Laboratory data

## HgCl2 (approximate value)
Experimental results
melting point: 280 °C

## Ag2SO4
Experimental results
melting point: 650 °C

## B2O3 (crystalline form)
Experimental results
melting point: 460 °C

## FeSi2 (high-temperature phase)
Experimental results
melting point: 1220 °C

## Fe5Ge3
Experimental results
melting point: 1146 °C

## Rb2O2 (approximate)
Experimental results
melting point: 570 °C

## NaCrF4 (incongruent)
Experimental results
melting point: 967 °C

## AlCl3 (hexagonal)
Experimental results
melting point: 190 °C

## SiF4 (above 1 atm sublimation point)
Experimental results
melting point: -90 °C

## Pd2As (incongruent (peritectic))
Experimental results
melting point: 728 °C

## CsI
Experimental results
melting point: 641 °C

## NbTa8C9
Experimental results
melting point: 3827 °C

## S (S8 rings)
Experimental results
melting point: 119.5 °C

## Al2O3 (ceramic, 99.5% purity)
Experimental results
melting point: 2054 °C

## KCl
Experimental results
melting point: 771 °C

## Al2S3
Experimental results
melting point: 1118 °C

## CaB6 (Pm-3m, CaB6 type)
Experimental results
melting point: 2230 °C

## Mg3La (Fm-3m, BiF3 type, congruent)
Experimental results
melting point: 798 °C

## Xe (solid, at 611 Torr)
Experimental results
melting point: -111.9 °C

## NbC (cubic, maximum of the carbide's melting curve)
Experimental results
melting point: 3600 °C

## EuSb4Te7 (incongruent)
Experimental results
melting point: 620 °C

## Sr2B2O5
Experimental results
melting point: 1177 °C

## NaAlSi3O8 (analbite)
Experimental results
melting point: 1118 °C

## S7NH (orthorhombic)
Experimental results
melting point: 112.5 °C